composition, source, activation energy of diffusion [kJ/mol]
"Ni (for C, 873 to 1673 K)", lab-measured, 137
"Al (0.015 at% Be, for Be, 773 to 908 K)", lab-measured, 163
"Mo0.25Ti0.75 (polycrystal, for U, 1173 to 1673 K)", lab-measured, 289
"Ti (beta, first of two exponential terms, for Ni, 1203 to 1923 K)", lab-measured, 124